Experimental results

composition, source, magnetic order
Cs2MnBr4(H2O)2, measured, antiferromagnetic
CeNiGe3, measured, antiferromagnetic
"Fe2.9Ge2 (P63/mmc, powder, B8_2)", measured, ferromagnetic
"ErRh4B4 (below lower critical temperature, normal state)", measured, ferromagnetic
"Pr0.7Ca0.3MnO3 (charge-ordered insulator, no strong magnetic field)", measured, antiferromagnetic
LaCoAsO (itinerant), measured, ferromagnetic
RbMnCl3(H2O)2 (α), measured, antiferromagnetic
"Co2MnGe (Fm-3m, L21)", measured, ferromagnetic
"TmAl2 (Fd-3m, C15)", measured, ferromagnetic
"LaFe11.2Co0.7Si1.1 (Fm-3c, NaZn13 type)", measured, ferromagnetic
"La0.67Ba0.33Mn0.95Ti0.05O3 (film, epitaxial film on SrTiO3)", measured, ferromagnetic
"LiHoF4 (I41/a, scheelite)", measured, ferromagnetic